{"formula": "Ag3.57Ba6Sn4.11Se6.47S9.53 (cubic)", "source": "measured", "unit cell": "a = 14.96 Å"}
{"formula": "Ti (Im-3m, β, bcc, high-temperature phase, above 882 °C)", "source": "measured", "unit cell": "a = 3.32 Å"}
{"formula": "V57Nb18Si25 (Pm-3n, Cr3Si type, solid solution saturated at 800 C)", "source": "measured", "unit cell": "a = 4.79 Å"}
{"formula": "C (graphite, hexagonal)", "source": "measured", "unit cell": "a = 2.46 Å, c = 6.7 Å"}
{"formula": "TlAg(PO3)2", "source": "measured", "unit cell": "a = 7.44 Å, b = 13.33 Å, c = 6.16 Å"}
{"formula": "HgS (F-43m, zincblende)", "source": "measured", "unit cell": "a = 5.82 Å"}
{"formula": "LaCrO3 (orthorhombic)", "source": "measured", "unit cell": "a = 5.48 Å"}
{"formula": "AgGaS2 (I-42d, chalcopyrite)", "source": "measured", "unit cell": "a = 5.75 Å, c = 10.28 Å"}
{"formula": "Ba3C60 (A15)", "source": "measured", "unit cell": "a = 11.34 Å"}
{"formula": "(NH4)2HgNi(NO2)6 (J2_1 or related structure)", "source": "measured", "unit cell": "a = 10.46 Å"}
{"formula": "MnS (Fm-3m, NaCl type)", "source": "measured", "unit cell": "a = 5.24 Å"}
{"formula": "Ag6.504Hg0.912GeSe6 (β-phase, cubic)", "source": "measured", "unit cell": "a = 10.9 Å"}
{"formula": "Al63.6Cu24.5Fe11.9 (P1 pentagonal quasicrystal, period along fivefold axis, along c)", "source": "measured", "unit cell": "c = 52.31 Å"}
{"formula": "Cu1.97La6Si2S14 (hexagonal)", "source": "measured", "unit cell": "a = 10.32 Å, c = 5.8 Å"}
{"formula": "Gd2NiB10 (298 K)", "source": "measured", "unit cell": "a = 5.58 Å, b = 11.12 Å, c = 4.15 Å"}
{"formula": "Ag5Cu3S4 (mckinstryite, mineral Ag(5-x)Cu(3+x)S4, x about 0-0.28)", "source": "measured", "unit cell": "a = 14.04 Å, b = 7.8 Å, c = 15.68 Å"}
{"formula": "YbZn2 (powder, orthorhombic, 298 K)", "source": "measured", "unit cell": "a = 4.58 Å, b = 7.33 Å, c = 7.57 Å"}
{"formula": "TlNO3 (III)", "source": "measured", "unit cell": "a = 12.36 Å, b = 8.03 Å, c = 6.3 Å"}
{"formula": "CsC60 (fcc, nominal composition)", "source": "measured", "unit cell": "a = 14.09 Å"}
{"formula": "Tb2CoGe2 (Sc2CoSi2 type, unique axis c, gamma 118.18 deg)", "source": "measured", "unit cell": "a = 10.57 Å, b = 10.21 Å, c = 4.21 Å"}
{"formula": "Ni(NH3)6(ClO4)2 (Fm-3m, K2PtCl6 type)", "source": "measured", "unit cell": "a = 11.4 Å"}
{"formula": "Ge", "source": "measured", "unit cell": "a = 5.65 Å"}
{"formula": "Gd2Co17 (hexagonal)", "source": "measured", "unit cell": "a = 8.35 Å, c = 8.12 Å"}
{"formula": "(NH4)2VOF4(H2O) (monoclinic)", "source": "measured", "unit cell": "a = 10.2 Å, b = 9.6 Å, c = 7 Å"}
{"formula": "Fe2O3 (Fd-3m, maghemite, cubic defect spinel, Fe:O ratio 0.67)", "source": "measured", "unit cell": "a = 8.33 Å"}
{"formula": "HoRh1.2Sn3.9 (cubic, approximate composition)", "source": "measured", "unit cell": "a = 13.75 Å"}
{"formula": "ZrAs2 (C23 type, orthorhombic)", "source": "measured", "unit cell": "a = 6.8 Å, b = 9.02 Å, c = 3.68 Å"}
{"formula": "Ca5(VO4)3Cl (P63/m, powder, apatite (vanadinite))", "source": "measured", "unit cell": "a = 10.14 Å, c = 6.78 Å"}
{"formula": "FeAsS (arsenopyrite type, 298 K)", "source": "measured", "unit cell": "c = 5.81 Å"}
{"formula": "Ni7B3 (P63/mmc, hexagonal)", "source": "measured", "unit cell": "a = 6.96 Å, c = 4.38 Å"}
{"formula": "Zr6Br12 (R-3, powder, Zr6I12 type)", "source": "measured", "unit cell": "a = 13.58 Å, c = 9.29 Å"}
{"formula": "VC0.89 (disordered B1, disordered, at order-disorder transition, 1413 K)", "source": "measured", "unit cell": "a = 4.2 Å"}